| composition | Néel temperature [K], lab-measured |
|---|---|
| La4Ni3O8 (I4/mmm, coincides with metal-insulator transition) | 105 |
| MnF2 (tetragonal) | 67 |